ZrO2 (monoclinic) by measurement -> Young's modulus 245 GPa
Al (fcc, derived from single-crystal elastic constants, along [311]) by measurement -> Young's modulus 69 GPa
SiC (ceramic, highly dense) by measurement -> Young's modulus 440 GPa
W by measurement -> Young's modulus 415.8 GPa
Y3NbO7 by measurement -> Young's modulus 236 GPa
Al2O3 (ceramic, hot pressed, typical value) by measurement -> Young's modulus 390 GPa
Si (from single-crystal elastic compliances, along [111]) by measurement -> Young's modulus 186 GPa
Ca by measurement -> Young's modulus 24.8 GPa
Cu (polycrystal, cold-drawn pure copper) by measurement -> Young's modulus 127 GPa
MoS2 (monolayer, 1H, approximate value, in the basal plane) by measurement -> Young's modulus 270 GPa
Si3N4 (ceramic, bearing-grade sintered ceramic with grain-boundary phase) by measurement -> Young's modulus 320 GPa
Ti (polycrystal, 298 K) by measurement -> Young's modulus 103.17 GPa